{"formula": "InSe (along c, 300 K)", "source": "measured", "linear thermal expansion coefficient [10⁻⁶/K]": 12}